Q: What Knoop hardness has been measured for GaSb (300 K)?
A: 450 kgf/mm².

Task: give the experimental result for C (amorphous, glassy carbon, commercial glassy carbon, 1000 g load, cracking likely).
Answer: Knoop hardness 231 kgf/mm²

Q: What Knoop hardness has been measured for B4C (ceramic)?
A: 2790 kgf/mm².

Q: What Knoop hardness has been measured for Cr2O3 (hexagonal)?
A: 1900 kgf/mm².

Task: give the experimental result for MgF2.
Answer: Knoop hardness 430 kgf/mm²

Task: give the experimental result for Y2O3 (ceramic, cubic, 25 g load, within grains, density 4.95 g/cm3).
Answer: Knoop hardness 500 kgf/mm²

Task: give the experimental result for SiO2 (amorphous).
Answer: Knoop hardness 650 kgf/mm²

Q: What Knoop hardness has been measured for ZnS (Irtran 2)?
A: 354 kgf/mm².